When Mg3Si4O10(OH)2 (talc, mean over 0-100 C, 273 to 373 K) is measured, the heat capacity is 332 J/(mol K).
When NiFe2O4 (powder, spinel, 298.16 K) is measured, the heat capacity is 146 J/(mol K).
When As2O3 (298 K) is measured, the heat capacity is 96 J/(mol K).
When C (Fd-3m, diamond, 293 K) is measured, the heat capacity is 6.1 J/(mol K).